Some typical values of the forbidden gap are 0 eV for Cu3Pt, 0 eV for PtZr, 0 eV for PuPt3 and 0.95 eV for PtS2.